Measured properties

compound & method & effective paramagnetic moment [μB] \\
\hline
Bi4Ti2.90Mn0.10O11.7 (layered perovskite, from susceptibility at this temperature, for Mn, 298 K) & experiment & 4.2 \\
CrI2(H2O)6 (for Cr, 95 K) & experiment & 4.99 \\
SmRu2Si2 (for Sm) & experiment & 0.54 \\
Ce (P63/mmc, β, for Ce, 298 K) & experiment & 2.61 \\
Gd0.70Er0.30NiAl (average per rare-earth atom) & experiment & 8.39 \\
Pr2NiGe3 (polycrystal, AlB2-derived hexagonal, fit above 50 K, for Pr) & experiment & 3.59 \\
SmPd3S4 (Pm-3n, NaPt3O4 type, for Sm, 260 K) & experiment & 1.66 \\
MnCl2 (R-3m, trigonal, for Mn) & experiment & 5.73 \\
YbNi2Sn (fit over 78-300 K, for Yb) & experiment & 4.33 \\
Nd2O3 (for Nd) & experiment & 3.5 \\
Mn3Sn (P63/mmc, D0_19 (Ni3Sn type), Mn-rich, homogeneity range Mn3.2Sn to Mn3.8Sn, for Mn) & experiment & 4.1 \\
Fe0.28TaS2 (for Fe, along c) & experiment & 4.5 \\
RbO2 (III, per O2- ion, Curie-Weiss fit, for O) & experiment & 2.11 \\
Tm4Au (amorphous, splat-cooled foil, high-temperature Curie-Weiss fit, for Tm) & experiment & 7.2 \\
Sc (for Sc) & experiment & 1.65 \\
K3Mn(CN)6 (low-spin Mn(III), for Mn, 298 K) & experiment & 3.5 \\
U2Os3Al9 (Y2Co3Ga9 type, for U, along [001]) & experiment & 3.02 \\
Cr3Se4 (for Cr) & experiment & 4.6 \\
UCu5 (high-temperature Curie-Weiss fit, for U) & experiment & 3.52 \\
HoPd3S4 (Pm-3n, NaPt3O4 type, for Ho) & experiment & 10.44 \\
BaCo2P2 (I4/mmm, ThCr2Si2 type, Curie-Weiss fit 200-300 K, for Co, along a) & experiment & 1.67 \\
Tb2(SO4)3(H2O)8 (for Tb) & experiment & 9.6 \\
CePdSi3 (I4mm, BaNiSn3 type, for Ce) & experiment & 2.56 \\
(NH4)3MoCl6(NH4Cl)(H2O) (for Mo) & experiment & 3.7 \\
(NH4)3FeF6(H2O) (for Fe) & experiment & 5.91 \\
NpRh3 (Curie-Weiss fit, for Np, 125 to 300 K) & experiment & 3.63 \\
MnF2 (fit from 76 to 295 K, for Mn) & experiment & 5.98 \\
K2Cu(SO4)2(H2O)6 (parallel component, anisotropic, for Cu, along parallel to tetragonal axis of Cu complex, 300 K) & experiment & 2.15 \\
CeHg2 (P6/mmm, AlB2 type, for Ce) & experiment & 2.73 \\
K4Mn(CN)6 (low-spin Mn(II), for Mn) & experiment & 2.18 \\
UPdIn (P-62m, Fe2P type, Curie-Weiss fit above 100 K, same along a and c, for U) & experiment & 2.87 \\
CsMn(SO4)2(H2O)12 (alum, cubic, mean value, diamagnetic correction applied, for Mn, 90 to 297 K) & experiment & 4.91 \\